Reported measurements

According to lab measurements, Co (Fm-3m, fcc) has a melting point of 1495 °C.

In the laboratory, K3TiF7 shows a melting point of 775 °C.

In the laboratory, HfMo2 (approximate) shows a melting point of 2300 °C.

According to lab measurements, NdB6 has a melting point of 2450 °C.

In the laboratory, LiI (cubic) shows a melting point of 469 °C.

According to lab measurements, La2Be2O5 (C2/c) has a melting point of 1360 °C.

In the laboratory, F2 (solid) shows a melting point of -219.7 °C.

In the laboratory, SrMg4 (incongruent) shows a melting point of 598 °C.